Measured properties

FeOOH (γ (lepidocrocite), Fe 2p3/2, for Fe) | experimental | core-level binding energy 712 eV
CaTiO3 (2p3/2, for Ca) | experimental | core-level binding energy 347.6 eV
V2O3 (V 2p3/2, for V) | experimental | core-level binding energy 515.5 eV
YPtAl (Pnma, TiNiSi type, Y 3d5/2, for Y) | experimental | core-level binding energy 156.6 eV
Ba (5p1/2, for Ba) | experimental | core-level binding energy 16.8 eV
AlCl3 (2p, for Cl) | experimental | core-level binding energy 199.7 eV
Ni (2p3/2, for Ni) | experimental | core-level binding energy 852.3 eV
Tb (5p3/2, for Tb) | experimental | core-level binding energy 22.8 eV
Pt (4s1/2, for Pt) | experimental | core-level binding energy 724 eV
B (1s, for B) | experimental | core-level binding energy 189 eV
MnPS3 (2p1/2, C 1s at 285.0 eV, for Mn) | experimental | core-level binding energy 653.8 eV
Sm (5p1/2, for Sm) | experimental | core-level binding energy 21.3 eV